As measured, BaTiO3 (at 1064 nm, tetragonal 4mm, d15) is found to have a second-harmonic coefficient of 17 pm/V.

ZnGeP2 (I-42d, chalcopyrite, largest phase-matchable coefficient) was studied experimentally, and its second-harmonic coefficient equals 75 pm/V.